Laboratory data

## U (α, orthorhombic, 298 K)
Measured results
density: 19.07 g/cm³

## YI3 (Ce-doped)
Measured results
density: 4.6 g/cm³

## Ba4Fe38O60 (R-3m, U-type)
Measured results
density: 5.31 g/cm³

## AlSb (solid at its melting point)
Measured results
density: 4.18 g/cm³

## MoAl12
Measured results
density: 3.28 g/cm³

## Cs2CO3
Measured results
density: 4.24 g/cm³

## CaF2 (Fm-3m, fluorite, from X-ray cell)
Measured results
density: 3.186 g/cm³

## PuFe2 (Fd-3m, Cu2Mg type, Pu-rich)
Measured results
density: 12.53 g/cm³